Values from experiment

Si (2p3/2, relative to valence band maximum, for Si) | lab-measured | core-level binding energy 98.74 eV
Bi2O3 (4d5/2, surface oxide on Cu3BiS3, after cleaning, for Bi) | lab-measured | core-level binding energy 442.51 eV
Er (5p, unsplit, for Er) | lab-measured | core-level binding energy 29 eV
TeO2 (film, 3d5/2, for Te, 300 K) | lab-measured | core-level binding energy 576.2 eV
Zr (3p1/2, for Zr) | lab-measured | core-level binding energy 343.4 eV
Al(OH)3 (film, 2p, component in mixed conversion layer after corrosion test, for Al) | lab-measured | core-level binding energy 75 eV
SnO2 (film, 1s, for O) | lab-measured | core-level binding energy 530.68 eV
YPt5Al2 (anti-ZrNi2Al5 type, Al 2s, for Al) | lab-measured | core-level binding energy 117.8 eV
In (3s, for In) | lab-measured | core-level binding energy 826 eV
Th (4f5/2, for Th) | lab-measured | core-level binding energy 344 eV
AlF3 (powder, η, F 1s, main species, charge reference C 1s 285 eV, for F) | lab-measured | core-level binding energy 689.1 eV
Al (2p, for Al) | lab-measured | core-level binding energy 73 eV
Se (3p3/2, for Se) | lab-measured | core-level binding energy 159.9 eV
PrOCl (Cl 2p main peak, before sputtering, C 1s at 284.6 eV, for Cl) | lab-measured | core-level binding energy 198.9 eV
NaF (1s, relative to vacuum level, for F) | lab-measured | core-level binding energy 688.7 eV
WO3 (4f7/2, for W) | lab-measured | core-level binding energy 35.7 eV
Ag (3p1/2, for Ag) | lab-measured | core-level binding energy 603.6 eV
Ca (2p3/2, metallic, for Ca) | lab-measured | core-level binding energy 347 eV
Na2O (O 1s, for O) | lab-measured | core-level binding energy 529.7 eV
SiC (powder, C 1s, C-Si component, for C) | lab-measured | core-level binding energy 282.8 eV
Bi (5p3/2, for Bi) | lab-measured | core-level binding energy 93.1 eV
Sm2O3 (1s, referenced to C 1s at 285.0 eV, for O) | lab-measured | core-level binding energy 529.2 eV
NaBr (3p3/2, for Br) | lab-measured | core-level binding energy 182 eV
LiNi0.5Mn0.5O2 (layered, 2p3/2, Ni3+, for Ni) | lab-measured | core-level binding energy 856 eV